Measured properties

NiSe (mäkinenite, millerite type) by measurement -> unit cell a = 10.01 Å
KCaAl3Si3O12(H2O)5 (willhendersonite, triclinic cell, Mayen sample) by measurement -> unit cell c = 9.5 Å
CaSiO3 (wollastonite (-1T), triclinic) by measurement -> unit cell a = 7.94 Å, b = 7.32 Å, c = 7.07 Å
Eu (Im-3m, bcc, 298 K) by measurement -> unit cell a = 4.57 Å
Na7Np6F31 (R-3, powder, rhombohedral, hexagonal axes) by measurement -> unit cell a = 14.64 Å, c = 9.785 Å
CaAl(PO4)(OH)2(H2O) (foggite, orthorhombic) by measurement -> unit cell c = 5.19 Å
ZrO2 (monoclinic, 298 K) by measurement -> unit cell a = 5.17 Å, c = 5.3 Å
MnP4 (triclinic 2-layer (2L), 298 K) by measurement -> unit cell a = 5.861 Å
CaCO3 (aragonite, Pmcn setting) by measurement -> unit cell c = 5.739 Å
YPO4 (I41/amd, xenotime) by measurement -> unit cell a = 6.895 Å, c = 6.028 Å
Na3.5Zr2Si2.5P0.5O12 (R-3c, powder, rhombohedral NASICON) by measurement -> unit cell a = 9.111 Å, c = 22.657 Å
Rb4Ge4Se12 by measurement -> unit cell a = 14.87 Å, b = 13.8 Å, c = 12.445 Å